Reported measurements

Hg2Cl2 (calomel, 298.15 K) | measured | formation enthalpy -265 kJ/mol
NbN (298 K) | measured | formation enthalpy -235 kJ/mol
AuCd | measured | formation enthalpy -33 kJ/mol
V2O (monoclinic, 298 K) | measured | formation enthalpy -458 kJ/mol
MoOF4 (monoclinic, 298 K) | measured | formation enthalpy -1310 kJ/mol
KNO3 (Pnma, α, orthorhombic, G0_2, 298 K) | measured | formation enthalpy -495 kJ/mol
CsPF6 (298 K) | measured | formation enthalpy -2380 kJ/mol
Bi4U3 (298 K) | measured | formation enthalpy -267 kJ/mol
PbS (298.15 K) | measured | formation enthalpy -100 kJ/mol
LiCl(H2O) (298.2 K) | measured | formation enthalpy -713 kJ/mol
Cr7C3 (film, hexagonal, 298 K) | measured | formation enthalpy -191 kJ/mol
Ag2S (acanthite, 298 K) | measured | formation enthalpy -33 kJ/mol
ZnSO4(H2O)6 (C2/c, 298 K) | measured | formation enthalpy -2780 kJ/mol
AgF (cubic, 298 K) | measured | formation enthalpy -206 kJ/mol
NH4I | measured | formation enthalpy -202 kJ/mol
NaN3 | measured | formation enthalpy 21 kJ/mol